Values from experiment

According to lab measurements, VCo3 (P-6m2) has a unit cell of a = 5.032 Å, c = 12.27 Å.
According to lab measurements, RuTe2Cl12 (orthorhombic) has a unit cell of a = 13.73 Å, b = 8.16 Å, c = 8.79 Å.
According to lab measurements, NH4ClO2 (tetragonal) has a unit cell of a = 6.343 Å.
According to lab measurements, SrFe12O19 (P63/mmc, magnetoplumbite (M-type), 298 K) has a unit cell of a = 5.88 Å, c = 23.07 Å.